## Fe3(PO4)2(H2O)4 (ludlamite)
Lab-measured results
unit cell: a = 10.48 Å, b = 4.63 Å

## AuSb2 (Pa-3, C2 (pyrite type))
Lab-measured results
unit cell: a = 6.65 Å

## SmCe2S4 (I-43d, Th3P4 type)
Lab-measured results
unit cell: a = 8.686 Å

## Tl3AsMo12O40(H2O)4 (Pn-3m, Keggin structure type A, cubic)
Lab-measured results
unit cell: a = 11.74 Å

## Cs2MoBr6 (cubic)
Lab-measured results
unit cell: a = 10.7 Å

## Dy2O3 (monoclinic, precipitate in Ti alloy)
Lab-measured results
unit cell: a = 13.87 Å, b = 3.518 Å, c = 8.589 Å

## AgAl11O17 (P63/mmc, powder, beta-alumina, 773 K)
Lab-measured results
unit cell: a = 5.617 Å, c = 22.597 Å

## YFe4P12 (Im-3, filled skutterudite)
Lab-measured results
unit cell: a = 7.791 Å

## Hg2Cl2 (I4/mmm)
Lab-measured results
unit cell: a = 4.48 Å, c = 10.906 Å

## Cu0.831Mn0.169 (Cu-phase solid solution)
Lab-measured results
unit cell: a = 3.67 Å

## Dy5Sb3 (P63/mcm, D8_8)
Lab-measured results
unit cell: a = 8.87 Å, c = 6.266 Å

## In2Sb4Te3
Lab-measured results
unit cell: a = 4.394 Å, b = 4.204 Å, c = 3.543 Å

## BiScO3 (pseudo-triclinic perovskite, pseudo-triclinic perovskite subcell)
Lab-measured results
unit cell: a = 4.042 Å, b = 4.127 Å, c = 4.042 Å

## In3.3Mo15Se19
Lab-measured results
unit cell: c = 19.4 Å

## Y5Ir4Ge10 (P4/mbm, Sc5Co4Si10 type)
Lab-measured results
unit cell: a = 12.927 Å, c = 4.308 Å

## Nb0.731Sn0.269 (Pm-3n, powder, A15, annealed at 700 C and quenched)
Lab-measured results
unit cell: a = 5.286 Å

## Ca6(Al12Si18O60)(H2O)36 (cowlesite)
Lab-measured results
unit cell: a = 11.27 Å, b = 15.25 Å, c = 12.61 Å

## Pr2O2SO4 (powder, orthorhombic)
Lab-measured results
unit cell: b = 4.14 Å

## Na0.38K0.12Ca1.8Mg5.2Al0.23Si7.8O22(OH)1.3F0.7 (tremolite)
Lab-measured results
unit cell: a = 9.863 Å, b = 18.048 Å, c = 5.285 Å

## Fe(UO2)2(AsO4)2(H2O)8 (powder, metakahlerite, tetragonal)
Lab-measured results
unit cell: a = 20.25 Å, c = 17.2 Å

## Ce (Fm-3m, fcc, 293 K)
Lab-measured results
unit cell: a = 5.153 Å

## Sn2SI2 (α)
Lab-measured results
unit cell: a = 14.305 Å, b = 17.281 Å, c = 4.435 Å

## WFe (δ, MoNi type)
Lab-measured results
unit cell: a = 7.76 Å, b = 12.48 Å, c = 7.1 Å

## DyCoB4 (298 K)
Lab-measured results
unit cell: a = 5.885 Å, b = 11.4 Å, c = 3.403 Å